- Eu (5s, for Eu): core-level binding energy (experimental) 32 eV
- NiWO4 (3d5/2, for W): core-level binding energy (experimental) 1811.2 eV
- Mo0.8Re0.2S2 (2p3/2, S connected to a Re atom, for S): core-level binding energy (experimental) 161.4 eV
- Te (3d5/2, surface partly oxidised by air, for Te): core-level binding energy (experimental) 572 eV
- Pt (3p3/2, for Pt): core-level binding energy (experimental) 2646 eV
- SnO2 (film, 3d5/2, for Sn): core-level binding energy (experimental) 486.4 eV
- V2O5 (1s, bulk sample, for O): core-level binding energy (experimental) 529.8 eV
- BiFe0.99Zn0.01O3 (R3c, film, distorted perovskite R3c, 2p3/2, fitted Fe3+ component, annealed in air, for Fe): core-level binding energy (experimental) 710.91 eV
- V (L3 (2p3/2), for V): core-level binding energy (experimental) 513 eV
- YBa2Cu3O7 (5p, unresolved spin-orbit doublet, relative to Fermi level, for Ba): core-level binding energy (experimental) 14 eV
- Sr (L3, for Sr): core-level binding energy (experimental) 1941 eV
- Cu (2p3/2, bulk limit, for Cu): core-level binding energy (experimental) 932.7 eV